Task: give the experimental result for OsO4.
Answer: melting point 40.6 °C

Task: give the experimental result for GaP (under 32 bar group V vapour pressure).
Answer: melting point 1465 °C

Task: give the experimental result for Cs3ScBr6.
Answer: melting point 757 °C

Task: give the experimental result for HBr (solid).
Answer: melting point -89 °C

Task: give the experimental result for AuPb3 (I-42m, α-V3S type, incongruent (peritectic)).
Answer: melting point 221.5 °C

Task: give the experimental result for AlCl3 (under 1700 mm Hg pressure).
Answer: melting point 193 °C

Q: What melting point has been measured for Cs (bcc)?
A: 29 °C.

Q: What melting point has been measured for GaP?
A: 1460 °C.

Q: What melting point has been measured for VCl4?
A: -28 °C.

Task: give the experimental result for POF3 (at 778 Torr).
Answer: melting point -39.3 °C

Task: give the experimental result for Au0.572Ag0.378Pt0.05 (solidus).
Answer: melting point 1050 °C

Task: give the experimental result for LiB3O5 (orthorhombic).
Answer: melting point 834 °C